formula & method & refractive index \\
\hline
Pb3O4 (powder, at 671 nm, about 95% pure, weakly birefringent) & experiment & 2.4 \\
Si (at 630 nm, approximate value) & experiment & 3.9 \\
K2CO3 (at 589 nm, middle principal value, 298 K) & experiment & 1.5 \\
LiTaO3 & experiment & 2.2 \\
As28.5S71.5 (amorphous, film, at 632.8 nm, unexposed film) & experiment & 2.4 \\
PbF2 (film, at 550 nm, β, evaporated on 30 C substrate, packing density 0.91) & experiment & 1.8 \\
Ca2P2O7 (at 589 nm) & experiment & 1.6 \\
C (Fd-3m, at 632.8 nm, diamond) & experiment & 2.4 \\
K2Nb1.88Ti0.10Zr0.02Si4O13.88F0.12 (P4bm, at 589 nm, rippite, in the basal plane) & experiment & 1.7 \\
ZnSe (at 5000 nm, Kodak Irtran 4) & experiment & 2.4 \\
NH4H2PO4 (at 200 nm, along c) & experiment & 1.6 \\
BeAl2O4 (at 589 nm, chrysoberyl, synthetic alexandrite, Czochralski-grown, colour-change doped, least principal value) & experiment & 1.7 \\